| formula | elastic constant C12 [GPa], lab-measured |
|---|---|
| Na (cubic, adiabatic, 298 K) | 6.3 |
| CuZn (Pm-3m, B2) | 102 |
| Al67Cu20Fe7Ru6 (icosahedral quasicrystal, 298 K) | 48 |
| Sc (hcp, 298 K) | 46 |